Researchers measured TlBr (cubic) and found that its melting point is 734 K.

Researchers measured WOCl4 and found that its melting point is 484.15 K.

When WOBr4 is measured, the melting point is 595.5 K.

When Ce is measured, the melting point is 1072 K.

When B is measured, the melting point is 2340 K.

When SrZrO3 (approximate) is measured, the melting point is 3115 K.

When O2 (solid, approximate value) is measured, the melting point is 54.8 K.

Researchers measured Cu2Cd3 and found that its melting point is 835 K.

Researchers measured P4O10 and found that its melting point is 835 K.

When Mg is measured, the melting point is 929 K.

When P is measured, the melting point is 317 K.

When ThC2 (solidus temperature) is measured, the melting point is 2883 K.

Researchers measured ErCrO3 (Pnma, orthorhombic, approximate) and found that its melting point is 2600 K.

Researchers measured SiO2 (cristobalite) and found that its melting point is 1999 K.

Researchers measured AlAg2 (cph) and found that its melting point is 1000 K.

When MnO is measured, the melting point is 2058 K.

Researchers measured Pt0.899Ir0.101 and found that its melting point is 2088 K.

Researchers measured KHSO4 (I) and found that its melting point is 491.8 K.

When CuAlS2 (I-42d) is measured, the melting point is 1570 K.

Researchers measured BiI3 (R-3, rhombohedral, layered, congruent) and found that its melting point is 681 K.

Researchers measured Sn (body-centred tetragonal) and found that its melting point is 505 K.

When B is measured, the melting point is 2360 K.

When SmI3 is measured, the melting point is 1098 K.

When VN is measured, the melting point is 2320 K.